Measured properties

By experiment, one obtains for AlAs (F-43m, zincblende) a hole mobility of 105 cm²/(V s).
Measurements on MgO (Fm-3m, halite, from photoconductivity, 298 K) yield a hole mobility of 2 cm²/(V s).
Measurements on Ge (5.8e+20 carriers per cm³, p-type, B-implanted and annealed layer) yield a hole mobility of 50 cm²/(V s).
Measurements on ZnO (film, 4.4e+17 carriers per cm³, p-type, N-doped) yield a hole mobility of 0.18 cm²/(V s).
By experiment, one obtains for GaN (film, 3.1e+17 carriers per cm³, p-type, Mg-doped, on sapphire, 298 K) a hole mobility of 8 cm²/(V s).
By experiment, one obtains for ZnTe (purest material, drift, 300 K) a hole mobility of 100 cm²/(V s).
Measurements on PtSb2 (Pa-3, pyrite, p-type, Sn-doped, R_H = 13.0 cm3/As, Hall, 4.2 K) yield a hole mobility of 2030 cm²/(V s).
By experiment, one obtains for CuInS2 (I-42d, film, 6.9e+16 carriers per cm³, chalcopyrite, undoped, p-type, chemical bath deposited at 80 C, nanocrystalline, Hall, 298 K) a hole mobility of 1.44 cm²/(V s).
By experiment, one obtains for SnSe (film, p-type, Sn-deficient film on mica, in the basal plane, Hall) a hole mobility of 34 cm²/(V s).
By experiment, one obtains for IrSb3 (2e+19 carriers per cm³, p-type, 300 K) a hole mobility of 1000 cm²/(V s).
By experiment, one obtains for Bi1.04Cu1.05Se0.99Br0.01O (1.1e+17 carriers per cm³, p-type at this temperature, mixed conduction, Hall, 300 K) a hole mobility of 2.13 cm²/(V s).
By experiment, one obtains for Si (Hall, 300 K) a hole mobility of 400 cm²/(V s).